Measured properties

[measured] Al0.25Ga0.25In0.5P (1e+18 carriers per cm³, p-type, Zn-doped, 300 K): hole mobility = 20 cm²/(V s)
[measured] GaAs (2e+18 carriers per cm³, p-type, Zn-doped, Bridgman, 300 K): hole mobility = 120 cm²/(V s)